Reported measurements

formula	diffusion prefactor D0 (measured) [cm²/s]
GaAs (diffusion from gallium sulfide source, for S)	10.9